Values from experiment

compound, source, transverse speed of sound [km/s]
"Fe (cubic, 0 K)", experimental, 3.2
"HgTe (polarised along [1-10], along [110], 290 K)", experimental, 1
"Mg10Si3O14(OH)4 (superhydrous B, Hill average of single-crystal elastic constants)", experimental, 5.4
"NaClO3 (cubic, along [100], 298 K)", experimental, 2.2
"Mo (polarised along [1-10], along [110], 293 K)", experimental, 3.7
"CaMgSi2O6 (diopside, Hill average from single-crystal elastic constants, 298 K)", experimental, 4.5
TiBe12, experimental, 7.5
"SiO2 (α-quartz, adiabatic, Hill average from single-crystal elastic constants, 293 K)", experimental, 4.1
"V (Im-3m, polycrystal, bcc, powder-sintered, textured)", experimental, 2.8
"Mg1.86Fe0.14SiO4 (olivine, displacement along [001], along [110])", experimental, 4.6
"NbO2 (tetragonal, Hill average from single-crystal constants, 298 K)", experimental, 4.1
"Mg2SiO4 (forsterite, displacement along [010], along [001])", experimental, 4.5
"InSb (polarised along [1-10], along [110], 293 K)", experimental, 1.6
"Pb5(GeO4)(VO4)2 (along c, 293 K)", experimental, 1.5
"MgO (isotropic average from single-crystal moduli, 200 K)", experimental, 6.1
"Mg1.86Fe0.14SiO4 (olivine, displacement along [010], along [101])", experimental, 4.7
"Al (polycrystal, commercial purity foil)", experimental, 3.1
"TeO2 (tetragonal 422, along [110])", experimental, 0.62
"NaBr (Fm-3m, rock salt, Hill average of single-crystal elastic constants, 300 K)", experimental, 1.9
"FeCO3 (R-3c, siderite)", experimental, 3.6
"GeO2 (P42/mnm, polycrystal, rutile)", experimental, 4.8
"Zn4Si2O7(OH)2(H2O) (Imm2, hemimorphite, isotropic aggregate, Hashin-Shtrikman average, 298 K)", experimental, 2.8
"Ge (<110> polarisation, along [111])", experimental, 3
"GaAs (along [111], 293 K)", experimental, 2.8